Laboratory data

formula	standard entropy (experimental) [J/(mol K)]
Cs (298 K)	85
Mg2SiO4 (Pnma, forsterite (α), 298 K)	94